Measured properties

As measured, Fe2W (hexagonal) is found to have a unit cell of a = 4.727 Å, c = 7.704 Å.
In2O3 (Ia-3, cubic bixbyite, flux-grown) was studied experimentally, and its unit cell equals a = 10.117 Å.
Tm2O3 (Ia-3, D5_3 (bixbyite type)) was studied experimentally, and its unit cell equals a = 10.54 Å.
As measured, YBa2Cu3O7 (orthorhombic 123-O, approximate, rounded value) is found to have a unit cell of a = 3.9 Å, b = 3.9 Å, c = 11.8 Å.
As measured, YPtSb (F-43m, MgAgAs type) is found to have a unit cell of a = 6.538 Å.
As measured, PbO (P4/nmm, powder, α-PbO type) is found to have a unit cell of a = 3.978 Å, c = 5.026 Å.
Cs2CuCl4 (powder, orthorhombic, 298 K) was studied experimentally, and its unit cell equals a = 9.753 Å, b = 7.609 Å, c = 12.394 Å.
Al3Zr (I4/mmm, D0_23) was studied experimentally, and its unit cell equals a = 4.01 Å, c = 17.3 Å.
NbCl5 (monoclinic) was studied experimentally, and its unit cell equals a = 18.23 Å, b = 17.76 Å, c = 5.86 Å.
As measured, DyBa2Cu3O6.12 (P4/mmm, tetragonal, 10 K) is found to have a unit cell of a = 3.86 Å, c = 11.796 Å.
Ca10(SiO4)3(SO4)3F2 (fluorellestadite, 293 K) was studied experimentally, and its unit cell equals a = 9.447 Å, c = 6.931 Å.
AmO2 (cubic) was studied experimentally, and its unit cell equals a = 5.376 Å.